Measured properties

By experiment, one obtains for CoO (rocksalt) a Néel temperature of 292 K. Measurements on CuCrO2 (R-3m, 3R delafossite, long-range helical order; two-dimensional order below 24.2 K) yield a Néel temperature of 23.6 K.